Values from experiment

Measurements on Al2O3 (R-3c, ceramic, corundum, 99.9% alumina) yield a Young's modulus of 370 GPa.
Measurements on Rh (Fm-3m, fcc) yield a Young's modulus of 386.4 GPa.
Measurements on Sn (annealed, 373 K) yield a Young's modulus of 43.5 GPa.
Measurements on BeO (ceramic, 99.5% beryllia, nominal) yield a Young's modulus of 338 GPa.
By experiment, one obtains for Au (Fm-3m, fcc, annealed, 293 K) a Young's modulus of 79 GPa.
Measurements on NaCl (polycrystal, random orientation) yield a Young's modulus of 36.62 GPa.
Measurements on Zn (P63/mmc, hcp, in the basal plane) yield a Young's modulus of 109 GPa.
Measurements on Cd (P63/mmc, hcp, average modulus) yield a Young's modulus of 55 GPa.
Measurements on Au0.250Pd0.750 (polycrystal, annealed and quenched, 298 K) yield a Young's modulus of 126 GPa.
By experiment, one obtains for Cu (whisker, along its axis) a Young's modulus of 126 GPa.
Measurements on Cr (polycrystal, wire or filament) yield a Young's modulus of 290 GPa.
Measurements on TiN (Fm-3m, film, NaCl type, vacuum-arc coating, no pulsed bias, compressively stressed) yield a Young's modulus of 401 GPa.
By experiment, one obtains for PbS (Fm-3m, rock salt) a Young's modulus of 70.2 GPa.
By experiment, one obtains for Ca0.07Ba0.23Co3.95Ni0.05Sb12 (Im-3, polycrystal, filled skutterudite, 96% dense, ball milled and hot pressed, 298 K) a Young's modulus of 134 GPa.
By experiment, one obtains for Be2C (293 K) a Young's modulus of 313.81 GPa.
By experiment, one obtains for VN (film, cubic, epitaxial (001) film on MgO, derived from measured stiffnesses, along [110]) a Young's modulus of 368 GPa.